Measurements on Tc yield a pressure derivative of the bulk modulus of 5.7.
By experiment, one obtains for TlBr (Pm-3m, CsCl type, adiabatic, 298 K) a pressure derivative of the bulk modulus of 7.15.
By experiment, one obtains for (NO)NO3 (Pna21, ionic nitrosonium nitrate, orthorhombic, Birch-Murnaghan fit, 298 K) a pressure derivative of the bulk modulus of 3.18.
By experiment, one obtains for Al2O3 (R-3c, polycrystal, corundum, isothermal modulus, 298 K) a pressure derivative of the bulk modulus of 3.99.
By experiment, one obtains for LuLiF4 (I41/a, powder, scheelite, Birch-Murnaghan fit, 298 K) a pressure derivative of the bulk modulus of 5.59.
Measurements on Ta (Birch equation fit, 300 K) yield a pressure derivative of the bulk modulus of 2.8.
By experiment, one obtains for GaN (P63mc, wurtzite) a pressure derivative of the bulk modulus of 3.2.
Measurements on V yield a pressure derivative of the bulk modulus of 3.8.
Measurements on CaF2 (fluorite) yield a pressure derivative of the bulk modulus of 5.22.
Measurements on In (tetragonal, 298 K) yield a pressure derivative of the bulk modulus of 6.
By experiment, one obtains for NaCl (isothermal, 298 K) a pressure derivative of the bulk modulus of 5.8.
By experiment, one obtains for SiC (P63mc, ceramic, 6H, representative of fully dense polycrystal) a pressure derivative of the bulk modulus of 3.1.
By experiment, one obtains for Zn (P63/mmc, hcp) a pressure derivative of the bulk modulus of 4.4.
Measurements on Fe (Im-3m, bcc, isothermal) yield a pressure derivative of the bulk modulus of 5.3.
By experiment, one obtains for FeO (cubic, adiabatic, linear fit below 4.7 GPa) a pressure derivative of the bulk modulus of 6.1.
By experiment, one obtains for LiCl a pressure derivative of the bulk modulus of 5.34.
By experiment, one obtains for MgSiO3 (perovskite, from high-pressure experiments) a pressure derivative of the bulk modulus of 3.9.
Measurements on HfO2 (ZrO2 type) yield a pressure derivative of the bulk modulus of 5.
By experiment, one obtains for MgAl2O4 (spinel, 298 K) a pressure derivative of the bulk modulus of 5.05.
Measurements on CaSiO3 (Pm-3m, cubic perovskite, high-pressure phase, zero-pressure value from Birch-Murnaghan fit) yield a pressure derivative of the bulk modulus of 4.3.
By experiment, one obtains for InSe (powder, monoclinic, metastable high-pressure phase) a pressure derivative of the bulk modulus of 5.4.
By experiment, one obtains for Fe (Im-3m, α (bcc), 300 K) a pressure derivative of the bulk modulus of 5.29.
Measurements on KCl (adiabatic, from low-pressure elastic constants) yield a pressure derivative of the bulk modulus of 5.37.
By experiment, one obtains for CdSnO3 a pressure derivative of the bulk modulus of 5.1.